compound, source, unit cell
K2S (cubic), experimental, a = 7.406 Å